Values from experiment

| composition | formation enthalpy [kJ/mol], experimental |
|---|---|
| GaAs (298 K) | -71 |